Experiments find that Ti (Im-3m, β (bcc), high-temperature phase, stable above 885 C, for Ti-Ti) has a bond length of 2.86 Å.
Experiment gives Lu3Ga5O12 (Ia-3d, garnet, octahedral site, for Ga-O) a bond length of 1.987 Å.